| formula | diffusion prefactor D0 [cm²/s], experimental |
|---|---|
| Sb (polycrystal, for Sb, 746 to 856 K) | 1.1 |
| GaAs (for Te, 1270 to 1370 K) | 2.6e-05 |
| Ta (bcc, dilute solution, for N) | 0.006 |
| Ti (for Zr, 1193 to 1773 K) | 0.0047 |
| TiO1.259 (high-temperature form, defective NaCl structure, for Ti) | 0.4 |
| InAs (for Cd) | 0.00042 |
| Fe3O4 (for Fe, 1023 to 1273 K) | 5.2 |
| SiO2 (amorphous, molecular oxygen diffusing, for O2) | 0.00027 |
| Mo (vacuum anneal, for Nb, 2123 to 2623 K) | 14 |
| Sn (tetragonal, for Sn, along c, 455 to 500 K) | 13 |
| Fe2O3 (for Fe, 1203 to 1543 K) | 40000 |
| GaAs (film, thermal diffusion, zero bias, heavily Be-doped p+ layer (4e19 cm-3) in tunnel junction, for Be, 673 to 773 K) | 8.3e-07 |
| Co0.9Fe0.1 (fcc, interdiffusion, for Co-Fe, 1273 to 1673 K) | 0.013 |
| Fe (Im-3m, bcc, with paramagnetic activation energy 242.8 kJ/mol, for Fe) | 6 |
| Ag (infinite dilution, for Sn) | 0.25 |
| Ti (polycrystal, α, very low N content, for N, 723 to 973 K) | 0.21 |
| Pb0.497Tl0.503 (polycrystal, for Pb, 479 to 596 K) | 0.23 |
| Co (Fm-3m, polycrystal, fcc, for Co, 1323 to 1523 K) | 0.37 |
| Cu (host contains 4 percent Al, for Al) | 0.063 |
| CaO (for Ca, 1273 to 1673 K) | 3.08e-08 |
| Ni (bulk self-diffusion, from surface step fluctuations, for Ni) | 1.4 |
| Pb (for Zn, 455 to 572 K) | 0.016 |
| Ta (for Mo) | 0.0018 |
| CdTe (second mechanism, independent of Cd pressure, for Ga) | 0.059 |